LaTl₃ has a band gap of 0 eV. It is a metal. How wide is the band gap in thallium monoiodide? It's about 2.8 eV.